{"formula": "RbAl(SO4)2(H2O)12 (alum, 298 K)", "source": "experimental", "density [g/cm³]": 1.884}
{"formula": "Mn3Si (cubic, theoretical density)", "source": "experimental", "density [g/cm³]": 6.6}
{"formula": "Au (from specific gravity)", "source": "experimental", "density [g/cm³]": 19.3}
{"formula": "Ta (Im-3m, polycrystal, bcc, rod)", "source": "experimental", "density [g/cm³]": 16.64}
{"formula": "Fe1.36Mg0.64SiO4 (Pnma, olivine)", "source": "experimental", "density [g/cm³]": 4.07}
{"formula": "SiO2 (amorphous, lechatelierite, 298 K)", "source": "experimental", "density [g/cm³]": 2.19}
{"formula": "Al2Te3 (P63mc, hexagonal)", "source": "experimental", "density [g/cm³]": 4.5}
{"formula": "EuBe13", "source": "experimental", "density [g/cm³]": 3.282}
{"formula": "Ga (orthorhombic, 298 K)", "source": "experimental", "density [g/cm³]": 5.903}
{"formula": "ZrN (cubic)", "source": "experimental", "density [g/cm³]": 7.09}
{"formula": "YPO4", "source": "experimental", "density [g/cm³]": 4.25}
{"formula": "BeO (whisker)", "source": "experimental", "density [g/cm³]": 3}
{"formula": "Sr9Cd4Bi9 (Pbam, Ca9Mn4Bi9 type)", "source": "experimental", "density [g/cm³]": 6.8}
{"formula": "ZnAs2 (P21/c)", "source": "experimental", "density [g/cm³]": 5.08}
{"formula": "KCN (specific gravity)", "source": "experimental", "density [g/cm³]": 1.52}
{"formula": "Al2SiO5 (Pnma, sillimanite, given as specific gravity)", "source": "experimental", "density [g/cm³]": 3.2}
{"formula": "Gd2S3 (Pnma, orthorhombic)", "source": "experimental", "density [g/cm³]": 6.175}
{"formula": "B4C (given as specific gravity)", "source": "experimental", "density [g/cm³]": 2.54}
{"formula": "Pb0.357In0.643 (50 wt% In alloy, 300 K)", "source": "experimental", "density [g/cm³]": 8.86}
{"formula": "K3Li2Nb5O15 (tetragonal)", "source": "experimental", "density [g/cm³]": 4.3}
{"formula": "CsBF4 (Pnma, barite type)", "source": "experimental", "density [g/cm³]": 3.305}
{"formula": "Pb (195 K)", "source": "experimental", "density [g/cm³]": 11.442}
{"formula": "In(PO3)3 (monoclinic, experimental density)", "source": "experimental", "density [g/cm³]": 3.41}
{"formula": "NaNO3", "source": "experimental", "density [g/cm³]": 2.24}
{"formula": "MnI2", "source": "experimental", "density [g/cm³]": 5.04}
{"formula": "SrFe12O19 (P63/mmc, magnetoplumbite, 298 K)", "source": "experimental", "density [g/cm³]": 5.1}
{"formula": "PbO2 (tetragonal, 298 K)", "source": "experimental", "density [g/cm³]": 9.4}
{"formula": "MgHPO4(H2O)3 (288 K)", "source": "experimental", "density [g/cm³]": 2.13}
{"formula": "Fe (δ, high-temperature phase, first solid formed on freezing)", "source": "experimental", "density [g/cm³]": 7.36}
{"formula": "Rh (wrought metal)", "source": "experimental", "density [g/cm³]": 12.41}
{"formula": "NH4Cl (solid, 298 K)", "source": "experimental", "density [g/cm³]": 1.5274}
{"formula": "Mg (293 K)", "source": "experimental", "density [g/cm³]": 1.76}